Laboratory data

composition & method & unit cell \\
\hline
NbN1.021 (Fm-3m, polycrystal, delta, B1 (rock-salt)) & experiment & a = 4.363 Å \\